compound & method & unit cell \\
\hline
Y(Ru0.15Rh0.85)4B4 (I41/acd, 293 K) & experiment & a = 7.478 Å, c = 14.887 Å \\
Bi2O3 (powder, α) & experiment & a = 5.849 Å, b = 8.166 Å, c = 7.51 Å \\
PbCu3(VO4)2Cl2 (leningradite) & experiment & a = 8.988 Å, b = 11.083 Å, c = 9.36 Å \\
K3NaFeCl6 (R-3c, rinneite) & experiment & a = 11.98 Å, c = 13.84 Å \\
Mn4Si7 (P-4c2, tetragonal) & experiment & a = 5.526 Å, c = 17.516 Å \\
Ca12Al14O33(H2O) (cubic, hydrated C12A7, about 1.4 wt% water) & experiment & a = 11.975 Å \\
Nb2PdSe6 & experiment & a = 10.368 Å, b = 3.362 Å, c = 12.132 Å \\
Ce(IO3)4(H2O) (monoclinic, P2_1/n setting) & experiment & a = 9.57 Å, b = 14.92 Å, c = 8 Å \\
GaN (clear bulk crystal) & experiment & a = 3.188 Å, c = 5.186 Å \\
SrNd2O4 (CaFe2O4 type) & experiment & a = 10.157 Å, b = 12.211 Å, c = 3.571 Å \\
Er (P63/mmc, hcp, 293 K) & experiment & a = 3.539 Å, c = 5.6 Å \\
IrGe1.5S1.5 (cubic) & experiment & a = 8.297 Å \\